Experimental results

- SiO2 (α quartz, 298.15 K): standard entropy (measured) 41.46 J/(mol K)